- MnOOH (manganite (γ), B21/d setting): unit cell (measured) a = 8.88 Å, b = 5.25 Å, c = 5.71 Å
- AgHgSI (high-temperature modification, orthorhombic): unit cell (measured) b = 8.47 Å
- Mn0.806Ca0.194SiO3 (rhodonite): unit cell (measured) a = 6.68 Å, b = 7.66 Å, c = 12.2 Å
- MnOOH (feitknechtite): unit cell (measured) c = 9.3 Å
- LuFeO3 (distorted perovskite): unit cell (measured) a = 5.213 Å, b = 5.547 Å, c = 7.565 Å
- CuFe2O4 (I41/amd, tetragonal hausmannite type, annealed, 298 K): unit cell (measured) a = 8.22 Å, c = 8.7 Å
- La2Ni3Mg3 (Sm2Zn3Mg3 type, fcc): unit cell (measured) a = 7.036 Å
- Ce (α, 77 K): unit cell (measured) a = 4.85 Å
- Na2TiF6 (P-3m1, hexagonal): unit cell (measured) a = 9.2 Å, c = 5.13 Å
- BiFeO3 (film, pseudocubic, out-of-plane, epitaxial on SrTiO3(001)): unit cell (measured) c = 4.04 Å
- Fe2CrGa (Fm-3m, L2_1): unit cell (measured) a = 5.824 Å
- CuNH4MoS4 (I-4, powder, 298 K): unit cell (measured) a = 8 Å, c = 5.409 Å